SbI3 (298 K) by measurement -> formation enthalpy -100.4 kJ/mol